- KH2AsO4: ferroelectric Curie temperature (lab-measured) 96 K
- SnTe (2.2e+20 carriers per cm³, p-type, approximate): ferroelectric Curie temperature (lab-measured) 4 K